Laboratory data

compound	refractive index (measured)
Si (amorphous, film, at 1000 nm, hydrogenated a-Si:H, about 17% H, plasma deposited at 60 kHz)	3.5
SrF2 (at 1319 nm)	1.4
PbTlAs5S9 (Pbca, at 589 nm, hutchinsonite, middle principal value)	3.2
ZnO (P63mc, at 800 nm, wurtzite, along c)	2
KReO4 (at 589 nm)	1.6
SiO2 (amorphous, at 630 nm, fused quartz)	1.5
KCo(NH3)2(NO2)4 (greatest principal value)	1.8
B(OH)3 (at 589 nm, greatest principal value)	1.5
Ge (Fd-3m, at 10000 nm, diamond cubic, single value given for 2.5-150 um)	4
CaTiSiO5 (C2/c, at 589 nm, titanite, middle principal value)	1.9
YVO4 (at 587.56 nm, in the basal plane)	2
As20Ge20S60 (amorphous, film, at 632.8 nm, after halogen lamp exposure)	2.3